Reported measurements

Researchers measured OsO2 (298 K) and found that its formation enthalpy is -70.4 kcal/mol.
When CaSO4(H2O)0.5 (β) is measured, the formation enthalpy is -376.1 kcal/mol.
When SrO2 (298 K) is measured, the formation enthalpy is -156.4 kcal/mol.
Researchers measured TiC (298 K) and found that its formation enthalpy is -43.85 kcal/mol.
Researchers measured Ca(OH)2 (291 K) and found that its formation enthalpy is -236 kcal/mol.
When ZrC (298 K) is measured, the formation enthalpy is -47.7 kcal/mol.
Researchers measured UO3(H2O) (298 K) and found that its formation enthalpy is -367.5 kcal/mol.
Researchers measured OsO4 (298 K) and found that its formation enthalpy is -93 kcal/mol.
When Pd(OH)4 (298 K) is measured, the formation enthalpy is -169.4 kcal/mol.
When BaPb3 (298 K) is measured, the formation enthalpy is -42 kcal/mol.
Researchers measured LiBeF3 (298 K) and found that its formation enthalpy is -394.8 kcal/mol.
Researchers measured ZrO(OH)2 (298 K) and found that its formation enthalpy is -338 kcal/mol.
When Y2O3 (cubic, 298 K) is measured, the formation enthalpy is -455.4 kcal/mol.
When Ti5Si3 (298 K) is measured, the formation enthalpy is -147 kcal/mol.
Researchers measured NiSO4(H2O)4 (298 K) and found that its formation enthalpy is -502.9 kcal/mol.
When As2O3 (298 K) is measured, the formation enthalpy is -154.1 kcal/mol.
Researchers measured W2C (hexagonal) and found that its formation enthalpy is -7.9 kcal/mol.
When Mg3As2 (298 K) is measured, the formation enthalpy is -88.8 kcal/mol.
When Ba3P2 (298 K) is measured, the formation enthalpy is -118 kcal/mol.
When CaSi2O5(H2O)2 (298 K) is measured, the formation enthalpy is -750.3 kcal/mol.
When Hg4Ce (298 K) is measured, the formation enthalpy is -23.2 kcal/mol.
Researchers measured NH4ClO4 (solid, 298 K) and found that its formation enthalpy is -69.4 kcal/mol.
When AgCNO (fulminate, 298 K) is measured, the formation enthalpy is 43.2 kcal/mol.
Researchers measured Zn(OH)2 (ε, 298 K) and found that its formation enthalpy is -152.74 kcal/mol.